formula	magnetic order (measured)
SmVO3 (perovskite, canted)	antiferromagnetic
YCo5 (P6/mmm, CaCu5 type)	ferromagnetic
La0.7Sr0.3MnO3 (film, 40 K)	ferromagnetic
HoCoO3 (orthorhombic)	antiferromagnetic
NiCl2 (hexagonal layer magnetic ion lattice)	antiferromagnetic
LaMn0.5Ni0.5O3 (perovskite, insulating)	ferromagnetic
Ba2Ni2Fe28O46 (X-type hexaferrite)	ferrimagnetic
(Gd0.15Co0.85)0.86Mo0.14 (amorphous)	ferrimagnetic
Ni2MnGe (tetragonal)	ferromagnetic
U3Ge4 (polycrystal)	ferromagnetic
La2CuO4 (Cu moments)	antiferromagnetic
Rb2CuBr4(H2O)2 (tetragonal)	ferromagnetic
BaFeO2F (6H)	antiferromagnetic
Ni50Mn45Sn5	antiferromagnetic
NiMn (atomically ordered)	antiferromagnetic
NH4Fe2F6 (orthogonal sublattices)	antiferromagnetic
Li0.5Fe2.5O4 (inverse spinel)	ferrimagnetic
Gd1.2Mo6S8 (rhombohedral)	antiferromagnetic
Fe3W3N (polycrystal, eta-6 carbide type)	ferromagnetic
DySb (Fm-3m, NaCl type, type II, zero field)	antiferromagnetic
MnFe0.84Co0.11P0.51Si0.45B0.04	ferromagnetic
SmRhPb (P-62m, ZrNiAl type)	antiferromagnetic
EuGd2O4 (orthorhombic)	antiferromagnetic
MgV2O4 (cubic spinel)	antiferromagnetic